Measured properties

## Ge (acceptor, substitutional, for Al)
Experimental results
defect level above the valence band: 0.01 eV

## ZnS (donor (0/+), substitutional on cation site, for Cr)
Experimental results
defect level above the valence band: 1 eV

## SiC (P63mc, 4H, acceptor, shallow boron level, for B)
Experimental results
defect level above the valence band: 0.35 eV

## ZnSe (acceptor, Cr2+ to Cr1+, optical (not thermal) ionization energy, for Cr)
Experimental results
defect level above the valence band: 2.3 eV

## GaN (acceptor, approximate, from broad PL band assuming conduction band to acceptor recombination, for Cd)
Experimental results
defect level above the valence band: 0.5 eV

## Ge (acceptor, for Fe, 300 K)
Experimental results
defect level above the valence band: 0.4 eV

## GaP (acceptor, for Mn)
Experimental results
defect level above the valence band: 0.39 eV

## Si (acceptor, 3.10e14 cm-3 B, for B)
Experimental results
defect level above the valence band: 0.045 eV